Band-gap energy
- Tc₂Zr: 0 eV
- GaTe: 1.66 eV